The gap is 2.4 eV for NaInSnS4 and 1.1 eV for Sn2S3.